composition	elastic constant C12 (measured) [GPa]
Ag (fcc)	93.5
ZnO (hexagonal, constant E, 298 K)	121.1
Al	61.92
Th (200 K)	48.45